{"formula": "Cs6Ga2P4 (monoclinic)", "source": "measured", "unit cell": "a = 11.173 Å, b = 8.661 Å, c = 18.939 Å"}
{"formula": "CaAl2Si6O16(H2O)4 (yugawaralite)", "source": "measured", "unit cell": "a = 6.73 Å, b = 13.96 Å, c = 10.02 Å"}
{"formula": "PbCO3 (cerussite)", "source": "measured", "unit cell": "a = 5.15 Å, b = 8.47 Å, c = 6.11 Å"}
{"formula": "K1.46Sn3.09Bi7.45Se15 (monoclinic)", "source": "measured", "unit cell": "a = 17.454 Å, b = 4.201 Å, c = 21.75 Å"}
{"formula": "Tm2Te3 (φ)", "source": "measured", "unit cell": "a = 12.09 Å, b = 8.55 Å, c = 25.65 Å"}
{"formula": "Na12Ca3Ce0.67(Si4O12)(PO4)4 (phosinaite)", "source": "measured", "unit cell": "a = 7.234 Å, b = 14.67 Å, c = 12.231 Å"}
{"formula": "Na0.75WO3 (Im-3m, cubic tungsten bronze)", "source": "measured", "unit cell": "a = 7.72 Å"}
{"formula": "Rb2Mg(MoO4)2(H2O)2 (powder)", "source": "measured", "unit cell": "a = 6.849 Å, b = 14.263 Å, c = 5.863 Å"}
{"formula": "Nd0.18Gd0.18Ca0.518Sr0.122MnO3 (polycrystal, orthorhombic)", "source": "measured", "unit cell": "a = 5.363 Å, b = 5.376 Å, c = 7.573 Å"}
{"formula": "Co9S8 (Fm-3m)", "source": "measured", "unit cell": "a = 9.932 Å"}
{"formula": "Ca5(PO4)3F (apatite)", "source": "measured", "unit cell": "a = 9.39 Å, c = 6.89 Å"}
{"formula": "EuAu2Si2 (I4/mmm, powder, ThCr2Si2 type)", "source": "measured", "unit cell": "a = 4.352 Å, c = 10.11 Å"}
{"formula": "Nd (P63/mmc, α, hexagonal)", "source": "measured", "unit cell": "a = 3.658 Å, c = 11.799 Å"}
{"formula": "RbPbBi3Se6 (hexagonal, 298 K)", "source": "measured", "unit cell": "a = 4.179 Å"}
{"formula": "Zn3(PO4)2(H2O)", "source": "measured", "unit cell": "a = 8.696 Å, b = 4.891 Å, c = 16.695 Å"}
{"formula": "VF3 (orthorhombic, prepared from solution, 298 K)", "source": "measured", "unit cell": "a = 7.425 Å, b = 12.835 Å, c = 7.563 Å"}